Reported measurements

composition	nanoindentation hardness (lab-measured) [GPa]
Bi2Se3 (film, thin film on sapphire, approximate value)	2.1
SiO2 (P3221, (10-11) face, α-quartz, cube corner tip, 5000 uN load)	16
Ti3SiC2 (basal planes perpendicular to the indented surface, in the basal plane)	7.3
Fe0.94Si0.06 (polycrystal, annealed at 800 C, load 300 mN, Si-depleted surface)	2.3
Cr (film, monolithic film)	5
MgB2 (60 mN load, inclusion grains in sintered sample)	36
ZnO (along c)	5.4
Ni49.5Ti50.5 (film, martensite)	2.4
Al2O3 (amorphous, film, ALD film on Si substrate)	10
WN (film)	24
SiO2 (amorphous, fused silica)	9.2
CrN (film, fcc, sputtered film about 2 um thick)	15